MgFe2O4 | measured | melting point 2020 K
Rb2MgCl4 | measured | melting point 740 K
NaCN (I) | measured | melting point 836 K
ZrBe13 (face-centered cubic) | measured | melting point 2200 K
WF6 | measured | melting point 276 K
SrBr2 | measured | melting point 930 K
La (γ, bcc) | measured | melting point 1190 K
SO2 | measured | melting point 198 K
Tl3BO3 (congruent) | measured | melting point 725 K
Ni3S2 | measured | melting point 1080 K
F2 (solid, triple point, from Simon fit to measured melting line) | measured | melting point 53 K
K (Im-3m, bcc) | measured | melting point 335 K
K2SO4 | measured | melting point 1350 K
Na | measured | melting point 372 K
GeTe | measured | melting point 1010 K
AsH3 (I) | measured | melting point 156 K
(Sr0.7Ce0.7Nd0.7)(Ti2.2Al0.8)O9 (perovskite, nominal composition, trace Al2Ti7O15) | measured | melting point 1610 K
P (lowest-melting solid form) | measured | melting point 317 K
Nd2Se3 | measured | melting point 1830 K
Co | measured | melting point 1760 K
PbO | measured | melting point 1160 K
CdI2 | measured | melting point 658 K
O2 (solid) | measured | melting point 55 K
TlBr | measured | melting point 740 K